Values from experiment

MnCl2 (from Curie constant, for Mn) | measured | effective paramagnetic moment 5.78 μB
Co(CN)2 (for Co) | measured | effective paramagnetic moment 3.11 μB
La2Cu0.75Ni0.25O4 (Curie-Weiss fit at high temperatures, for Ni) | measured | effective paramagnetic moment 3 μB
HCrO2 (for Cr) | measured | effective paramagnetic moment 3.92 μB
Cu0.9951Mn0.0049 (annealed, quenched-melt ingot, for Mn) | measured | effective paramagnetic moment 5.12 μB
K3MoCl6 (for Mo, 298 K) | measured | effective paramagnetic moment 3.7 μB
HoPd2Si2 (for Ho) | measured | effective paramagnetic moment 10.5 μB
TbCoSn (Pnma, TiNiSi type, for Tb) | measured | effective paramagnetic moment 9.81 μB